| formula | unit cell, measured |
|---|---|
| AuSn (hcp) | a = 4.32 Å, c = 5.52 Å |
| GdScO3 (GdFeO3 type) | a = 5.487 Å, b = 5.756 Å, c = 7.925 Å |
| LiCa2Mn2Si5O14(OH) (lithiomarsturite) | a = 7.652 Å, b = 12.119 Å, c = 6.805 Å |
| YB61.75 (Fm-3c, congruently melting composition) | a = 23.445 Å |
| BaSnO3 (perovskite) | a = 4.1 Å |
| DyBa2Cu3O7 (nominal O7) | a = 3.828 Å |
| Na2O (Fm-3m, antifluorite) | a = 5.56 Å |
| PuGe3 (cubic) | a = 4.223 Å |
| Mg2Ge (Fm-3m, powder, CaF2 type) | a = 6.381 Å |
| OsSi (Pm-3m, B2) | a = 2.96 Å |
| Sr(Sc0.5Re0.5)O3 ((NH4)3FeF6 type) | a = 8.02 Å |
| CuBr (F-43m, γ, zincblende, 293 K) | a = 5.679 Å |
| Sr2.63Y0.37Ge0.63Sb2.37Se8 (orthorhombic) | a = 12.594 Å, b = 4.332 Å, c = 28.862 Å |
| Ca10(VO4)6F2 (apatite) | c = 7.01 Å |
| NH4NO3 (cubic, stable above 125 C) | a = 4.4 Å |
| Ca2SiO4 (powder, γ (calico-olivine)) | a = 5.076 Å, b = 11.214 Å, c = 6.758 Å |
| MoO2(PO3)2 (orthorhombic) | a = 7.683 Å, b = 7.426 Å, c = 4.889 Å |
| NiO (Fm-3m, rock salt) | a = 4.17 Å |
| Cu7SiS5I (cubic) | a = 9.946 Å |
| UO2(OH)2 (β') | a = 6.295 Å, b = 5.636 Å, c = 9.929 Å |
| Ni1.32Mo6Se8 (R-3, rhombohedral, hexagonal axes) | a = 9.66 Å, c = 11.3 Å |
| Zn5(CO3)2(OH)6 (hydrozincite) | a = 13.58 Å, b = 6.28 Å, c = 5.41 Å |
| S (rhombohedral) | a = 10.9 Å, c = 4.26 Å |
| Ca10(PO4)6F2 (apatite) | a = 9.36 Å, c = 6.88 Å |